| compound | bond length [Å], measured |
|---|---|
| KN3 (I4/mcm, for K-N) | 3 |